Laboratory data

SiO2 (quartz, unclamped, along c) by measurement -> static permittivity 4.6
NdTiNbO6 (Pnma, ceramic, aeschynite, at microwave frequency) by measurement -> static permittivity 52
SiO2 (amorphous, film, anodic oxide film) by measurement -> static permittivity 3.5
Li2Mg3TiO6 (ceramic, microwave frequency) by measurement -> static permittivity 15
(Sr0.2Ca0.8)3Ti2O7 (ceramic, at 2.5 GHz) by measurement -> static permittivity 60
PbTiO3 (film, polycrystalline sputtered film on Pt, approximate, 298 K) by measurement -> static permittivity 200
Si2N2O (ceramic, at 10 GHz) by measurement -> static permittivity 4.8
KH2PO4 (at 100 MHz, along a, 298 K) by measurement -> static permittivity 44